Reported measurements

Task: give the experimental result for Au (enthalpy of atomisation at 298 K, 298 K).
Answer: cohesive energy 369 kJ/mol

Q: What cohesive energy has been measured for W (enthalpy at 298 K, per formula unit, 298.15 K)?
A: 849 kJ/mol.

Task: give the experimental result for Pu (enthalpy of atomisation).
Answer: cohesive energy 342 kJ/mol

Task: give the experimental result for W (enthalpy of atomization at 298 K, 298 K).
Answer: cohesive energy 837 kJ/mol

Q: What cohesive energy has been measured for Mn (enthalpy of atomization)?
A: 283 kJ/mol.

Task: give the experimental result for Si (enthalpy of atomization at 298 K, 298 K).
Answer: cohesive energy 439 kJ/mol

Q: What cohesive energy has been measured for Tl (atomisation enthalpy at 298 K from standard-state element, 298 K)?
A: 182 kJ/mol.

Task: give the experimental result for V (standard atomization enthalpy).
Answer: cohesive energy 515 kJ/mol

Q: What cohesive energy has been measured for Co (hexagonal, standard enthalpy of atomization at 298 K, 298 K)?
A: 428 kJ/mol.

Q: What cohesive energy has been measured for Tl (standard sublimation enthalpy, 298 K)?
A: 182 kJ/mol.

Task: give the experimental result for TiB2.
Answer: cohesive energy 1860 kJ/mol

Task: give the experimental result for Si (atomisation enthalpy).
Answer: cohesive energy 456 kJ/mol

Q: What cohesive energy has been measured for K (enthalpy of atomization)?
A: 89 kJ/mol.

Q: What cohesive energy has been measured for BiCl3 (standard enthalpy of atomisation, 298 K)?
A: 951 kJ/mol.

Q: What cohesive energy has been measured for Al (enthalpy of atomisation at 298 K, from standard state, 298 K)?
A: 330 kJ/mol.

Task: give the experimental result for Nb (sublimation enthalpy to atoms at 298 K, 298 K).
Answer: cohesive energy 721 kJ/mol

Task: give the experimental result for Mo (heat of sublimation).
Answer: cohesive energy 657 kJ/mol

Q: What cohesive energy has been measured for Dy (sublimation enthalpy at 25 C, 298 K)?
A: 298 kJ/mol.

Q: What cohesive energy has been measured for Cu (standard atomization enthalpy)?
A: 339 kJ/mol.

Task: give the experimental result for Nb (Im-3m, bcc, sublimation enthalpy at 298 K, 298 K).
Answer: cohesive energy 726 kJ/mol

Task: give the experimental result for Sc (sublimation enthalpy at 25 C, 298 K).
Answer: cohesive energy 381 kJ/mol

Task: give the experimental result for Mg (sublimation enthalpy to gaseous atoms).
Answer: cohesive energy 148 kJ/mol

Q: What cohesive energy has been measured for P (atomisation enthalpy)?
A: 316 kJ/mol.

Q: What cohesive energy has been measured for Ag (298 K)?
A: 285 kJ/mol.